U (β, for U, 970 to 1020 K) was studied experimentally, and its diffusion prefactor D0 equals 0.014 cm²/s.
NaAl11O17 (ceramic, β-alumina, hot-pressed polycrystal, for Na) was studied experimentally, and its diffusion prefactor D0 equals 0.0002 cm²/s.
As measured, Ge (for Ge) is found to have a diffusion prefactor D0 of 81 cm²/s.
K0.93Na0.07AlSi3O8 (alkali feldspar, in air, for Sr, along perpendicular to [001]) was studied experimentally, and its diffusion prefactor D0 equals 0.00597 cm²/s.
NaCl (for Cs, 869 to 971 K) was studied experimentally, and its diffusion prefactor D0 equals 1.62 cm²/s.
Cd0.74Mn0.26Te (Cd-saturated vapour, for Mn, 723 to 1073 K) was studied experimentally, and its diffusion prefactor D0 equals 3.75 cm²/s.
As measured, KCl (high impurity concentration limit, for Eu, 691 to 823 K) is found to have a diffusion prefactor D0 of 0.0645 cm²/s.
U (β, for U, 953 to 1033 K) was studied experimentally, and its diffusion prefactor D0 equals 0.01 cm²/s.